Measured properties

Re (polycrystal, Richardson value with fitted prefactor) was studied experimentally, and its work function equals 4.7 eV.
As measured, Cs (approximate value) is found to have a work function of 1.95 eV.